For Ir3Th7, the bandgap is zero. The bandgap of CaIrSi3 is 0 eV, as it is metallic.